Experimental results

## Fe2GeS4 (relative to stainless steel, second-order Doppler shift included, for Fe)
Lab-measured results
isomer shift: 0.98 mm/s

## Fe15Mn15Cu70 (powder, fcc, relative to alpha-Fe at room temperature; paramagnetic doublet component; ball-milled 48 h, nanostructured, for Fe, 4.2 K)
Lab-measured results
isomer shift: 0.14 mm/s

## SnS (relative to SnO2, for Sn)
Lab-measured results
isomer shift: 3.41 mm/s

## SnI2 (against alpha-Sn, for Sn, 80 K)
Lab-measured results
isomer shift: 1.85 mm/s